Laboratory data

Measurements on Pb(Mg0.23Nb0.46Ti0.31)O3 (optimised crystal cut, approximate value) yield a piezoelectric coefficient d33 of 2000 pC/N.
Measurements on BaTiO3 (ceramic, undoped, poled, 92.4% dense) yield a piezoelectric coefficient d33 of 106 pC/N.
By experiment, one obtains for (Bi0.5Na0.5TiO3)0.94(BaTiO3)0.06 (0.4 wt% CeO2 added) a piezoelectric coefficient d33 of 152 pC/N.
By experiment, one obtains for Pb(Mg0.2133Nb0.4267Ti0.36)O3 (ceramic) a piezoelectric coefficient d33 of 620 pC/N.
By experiment, one obtains for BaTiO3 a piezoelectric coefficient d33 of 90 pC/N.
Measurements on GaN (film, effective, converse effect, MBE film) yield a piezoelectric coefficient d33 of 2.13 pC/N.
Measurements on PbZr0.95Ti0.05O3 (ceramic, poled) yield a piezoelectric coefficient d33 of 68 pC/N.
Measurements on K0.5Na0.5NbO3 (ceramic, perovskite, textured, F001 93%) yield a piezoelectric coefficient d33 of 133 pC/N.